compound	hyperfine field (measured) [T]
Fe (saturation value, for Fe)	33.9
Y2Co14B (16k1 site, for Co, 4.2 K)	16.43
FePS3 (for Fe, 11 K)	9.5
BaFe12O19 (hexaferrite, 12k site, for Fe, 80 K)	50.6
CoFe2O4 (Fd-3m, spinel, B site average, for Fe)	48.4
SrFe11O19 (P63/mmc, powder, magnetoplumbite, 4f1 site, nominal Fe-deficient composition, for Fe, 298 K)	49
Fe0.785Mn0.215 (polycrystal, γ, antiferromagnetic phase, unresolved splitting, for Fe, 298 K)	2.7
Y3Fe5O12 (tetrahedral Fe3+ site, for Fe, 78 K)	46.8
Fe2O3 (α, component of multiphase laser-deposited sample, for Fe, 298 K)	52.1
La0.8Ca0.2FeO2.9 (tetrahedral site, for Fe, 295 K)	41
FeGe2 (for Fe, 77 K)	14.8
Pr2Fe14B (8j1 site, for Fe, 298 K)	29.1